Bandgap
- Y2C2Br2: 0 eV
- TiOBr: 1.65 eV
- PbBr2: 4.23 eV
- Cs2TiBr6: 1.8 eV